Values from experiment

| formula | work function [eV], lab-measured |
|---|---|
| Si ((001) face, 2x1 reconstructed clean surface) | 4.8 |
| YbB6 (approximate) | 2.6 |
| GaAs (heavily p-type, approximate) | 4.7 |
| CuInSe2 ((011) face, p-type, UHV-cleaved) | 5.2 |
| La | 3.5 |
| Al ((100) face) | 4.3 |
| Pt (Richardson value) | 5.3 |
| Ce (film, polycrystalline film) | 2.9 |
| Cs (polycrystal, preferred literature value) | 1.9 |
| YB12 | 4.6 |
| MoS2 (undoped, before oxygen plasma treatment) | 4.3 |
| Dy | 3.1 |
| Nd2S3 (1500 K) | 3.6 |
| Fe (one particular crystal face) | 4.7 |
| W ((110) face, approximate consensus of macroscopic specimens) | 5.3 |
| W (polycrystal, accepted value, filament) | 4.5 |
| Te (hexagonal) | 5 |
| Ag | 4.3 |
| Ta (polycrystal, 99.95% pure, 1100 to 2200 K) | 4.2 |
| ThC2 (effective Richardson value) | 3.5 |
| Er | 3 |
| Ni | 5 |
| W ((311) face, 300 K) | 4.5 |
| Nd2O3 (effective work function at T, 1850 K) | 3 |